Pb3O4 (tetragonal, 298 K) | experimental | standard entropy 211.29 J/(mol K)
ZnF2 | experimental | standard entropy 74 J/(mol K)
CeC2 (I4/mmm, C11, 298.15 K) | experimental | standard entropy 84.1 J/(mol K)
HoBr3 (298 K) | experimental | standard entropy 194.1 J/(mol K)
Bi (rhomb, 298 K) | experimental | standard entropy 56.74 J/(mol K)
BaS (cubic, 298 K) | experimental | standard entropy 78.2 J/(mol K)
HgSO4 (298.15 K) | experimental | standard entropy 140.16 J/(mol K)
Fe2SiO4 (fayalite, 298.15 K) | experimental | standard entropy 148.32 J/(mol K)